In the laboratory, Ag (1000 K) shows a resistivity of 6.29 μΩ cm.
In the laboratory, Mn1.152Sb (P63/mmc, NiAs type, at the Curie temperature, 411 K) shows a resistivity of 233 μΩ cm.
According to lab measurements, Cu0.683Ni0.317 (70 wt% Cu, 293 K) has a resistivity of 36.72 μΩ cm.
In the laboratory, IrO2 (P42/mnm, rutile, 300 K) shows a resistivity of 49 μΩ cm.
In the laboratory, Pt (wire, 293 K) shows a resistivity of 10 μΩ cm.
In the laboratory, Cu0.870Pd0.130 (400 K) shows a resistivity of 12.87 μΩ cm.
In the laboratory, Au (conductivity) shows a resistivity of 2.19 μΩ cm.
In the laboratory, Os (polycrystal, 293 K) shows a resistivity of 8.13 μΩ cm.